Values from experiment

| composition | longitudinal speed of sound [m/s], measured |
|---|---|
| Ag (along [111]) | 3960 |
| Zn4Si2O7(OH)2(H2O) (hemimorphite, near a-b plane; along = direction cosines, along [0.037,-0.999,0.016], 298 K) | 6510 |
| In (tetragonal, from elastic constants, along [110]) | 2740 |
| Bi | 2190 |
| PbS (Fm-3m, rock salt, along [100], 300 K) | 4080 |
| Mo (Im-3m, bcc, 293.15 K) | 6190 |
| Fe (polycrystal, isotropic, unbounded solid, 293 K) | 5950 |
| SiO2 (amorphous, film, sputtered film, fitted to reflectance oscillations) | 5400 |
| (Pb(In0.5Nb0.5)O3)0.27(Pb(Mg0.3333Nb0.6667)O3)0.40(PbTiO3)0.33 ([001]c-poled, c11E mode, along [100]) | 3850 |
| Al | 6350 |
| In (tetragonal, from elastic constants, along [001]) | 2490 |
| Tl (293 K) | 1630 |